NiPSe3 is a semiconductor whose band gap is around 1.2 eV. HfOsP is a metallic conductor, and has no band gap.